Reported measurements

compound, source, density [g/cm³]
"Co3S4 (linnaeite, cubic)", lab-measured, 4.9
"PbMoO4 (wulfenite, natural mineral, specific gravity)", lab-measured, 6.88
"GaFeO3 (Pna21, orthorhombic, X-ray density, Ga(2-x)Fe(x)O3 with x near 1)", lab-measured, 5.53
"InSb (F-43m, zincblende, solid at the melting point, 798 K)", lab-measured, 5.768
"ZnAl2Te4 (chalcopyrite type, experimental density)", lab-measured, 4.91
NiO (specific gravity), lab-measured, 6.66
Sn (near STP), lab-measured, 7.287
LiF (initial density of shock-compression sample), lab-measured, 2.62
"CsGa(SeO4)2(H2O)12 (alum, 298 K)", lab-measured, 2.342
"ZnO (hexagonal, point group 6mm)", lab-measured, 5.68
"Ta3B2 (tetragonal, theoretical density from lattice)", lab-measured, 14.92
"SiO2 (fibrous silica (orthorhombic), 293 K)", lab-measured, 1.98